Measured properties

By experiment, one obtains for Ti (P63/mmc, polycrystal, α, commercially pure grade 1, annealed) a Young's modulus of 103 GPa. By experiment, one obtains for V (873 K) a Young's modulus of 120 GPa. Measurements on Cu (polycrystal, annealed tough-pitch or oxygen-free copper) yield a Young's modulus of 117 GPa. By experiment, one obtains for Si (film, polysilicon film, approximate) a Young's modulus of 160 GPa. Measurements on Ta0.2W0.8 (polycrystal, powder metallurgy, read from smoothed curve) yield a Young's modulus of 321 GPa. Measurements on Zn yield a Young's modulus of 108 GPa. By experiment, one obtains for ZnS a Young's modulus of 86 GPa. Measurements on Al2O3 (ceramic, corundum, sintered corundum) yield a Young's modulus of 370 GPa.